{"formula": "NiO (given as conduction band level)", "source": "experimental", "electron affinity [eV]": 1.8}